Measured properties

| composition | density [g/cm³], experimental |
|---|---|
| Al5(OH)13(CO3)(H2O)5 (scarbroite, triclinic) | 2.2 |
| PbBi2S4 (Pnma, galenobismutite, measured on mineral specimen) | 7 |
| Ni3Sb4O6F6 (I-43m, cubic, X-ray density) | 5.5 |
| MoO2 (monoclinic) | 6.3 |
| Na0.5Bi0.5TiO3 (R3c, ceramic, rhombohedral perovskite, X-ray density) | 6 |
| Mo2C (P63/mmc, hexagonal close-packed L'3, experimental, 293 K) | 9.2 |
| FeI2 (hexagonal) | 5.3 |
| KH2PO4 | 2.3 |
| ZrC (fcc, pyrolytic deposit) | 6.4 |
| BaS | 4.4 |
| RhO2 (P42/mnm) | 7.2 |
| NaCl (halite, specific gravity) | 2.2 |